Sm3S4 (I-43d, Th3P4 type) | experimental | unit cell a = 8.556 Å
Cu3GdS3 (P-3, trigonal) | experimental | unit cell a = 3.911 Å, c = 6.414 Å
CaK2H4(P2O7)2 | experimental | unit cell a = 7.17 Å, b = 19.99 Å, c = 9.33 Å
K0.95Li0.05Ta0.63Nb0.37O3 (Pm-3m, cubic perovskite, 298 K) | experimental | unit cell a = 3.992 Å
LaFe4Al8 (I4/mmm, ThMn12 type) | experimental | unit cell a = 8.82 Å
DyMnO3 (orthorhombic, Pnma setting) | experimental | unit cell a = 5.842 Å, b = 7.378 Å, c = 5.28 Å
Fe0.585W0.415 (μ, hexagonal axes) | experimental | unit cell a = 4.764 Å, c = 25.85 Å
Cu6O8YCl (Fm-3m, powder, 298 K) | experimental | unit cell a = 9.256 Å
Rh2O3 (II, orthorhombic Pbna, 298 K) | experimental | unit cell a = 5.159 Å
Mg3N2 (cI80) | experimental | unit cell a = 9.97 Å
BaKP3O9(H2O)1 | experimental | unit cell a = 7.34 Å, b = 17.77 Å, c = 7.18 Å
PbCuAsS3 (seligmanite) | experimental | unit cell a = 8.134 Å, b = 8.71 Å, c = 7.634 Å
Ca3Li0.30Nb1.80Ga2.9O12 (Ia-3d, garnet, composition is that of the melt) | experimental | unit cell a = 12.54 Å
Ru2B5 (P63/mmc, W2B5 type) | experimental | unit cell a = 2.89 Å, c = 12.81 Å
Sr2CeSbO6 (powder, orthorhombic ordered perovskite-type) | experimental | unit cell b = 6.22 Å, c = 5.83 Å
VO2 (paramontroseite) | experimental | unit cell a = 4.89 Å, b = 9.39 Å, c = 2.93 Å
TlBa2CuO5 (P4/mmm, 1201) | experimental | unit cell a = 3.85 Å, c = 9.54 Å
Na6ClF(SO4)2 (powder, sulfohalite) | experimental | unit cell a = 10.1 Å
LiAlO2 (R-3m, α) | experimental | unit cell a = 2.8 Å, c = 14.216 Å
YCa3(AlO)3(BO3)4 (P63/m, gaudefroyite type) | experimental | unit cell a = 10.388 Å, c = 5.692 Å
Pb5Sb4S11 (boulangerite) | experimental | unit cell a = 21.3 Å, b = 23.47 Å, c = 4.04 Å
Mn(OH)2 (P-3m1, pyrochroite) | experimental | unit cell a = 3.34 Å
RbCl | experimental | unit cell a = 6.6 Å
LaS2 (tetragonal) | experimental | unit cell a = 4.147 Å, c = 8.176 Å
BaMg6Ti6O19 (P63/mmc, powder, magnetoplumbite) | experimental | unit cell a = 5.937 Å, c = 23.379 Å
Cu2CoGeS4 (tetragonal) | experimental | unit cell c = 10.493 Å
K2Te (Fm-3m, anti-fluorite) | experimental | unit cell a = 8.233 Å
Dy (hcp) | experimental | unit cell a = 3.591 Å, c = 5.647 Å
PbMn8O16 (I4/m, coronadite) | experimental | unit cell a = 9.84 Å, c = 2.85 Å
Ni3N (hcp) | experimental | unit cell a = 2.667 Å, c = 4.312 Å
Cs2U2O7 (α) | experimental | unit cell a = 14.528 Å, b = 4.264 Å, c = 7.605 Å
Pd67Sn11Te22 (tetragonal) | experimental | unit cell a = 4.006 Å, c = 20.812 Å